## Ti (P63/mmc, polycrystal, α, hcp, texture-free, at the β transus, 1155 K)
Measured results
Young's modulus: 58 GPa